Er (P63/mmc, A3 (hcp)) | experimental | work function 3.12 eV
Hf (polycrystal, Richardson value with fitted prefactor) | experimental | work function 3.6 eV
Fe (γ, Richardson plot value, not corrected for temperature dependence, 1180 to 1680 K) | experimental | work function 4.21 eV
In2O3 (film, Sn-doped (ITO), degenerate n-type, typical value) | experimental | work function 4.7 eV
ThC2 (effective Richardson value) | experimental | work function 3.5 eV
Nb3B2 (extrapolated to 0 K from linear high-temperature dependence) | experimental | work function 3.35 eV
Au (high vacuum, free of Hg or oil contamination) | experimental | work function 5.2 eV
W (bare metal) | experimental | work function 4.52 eV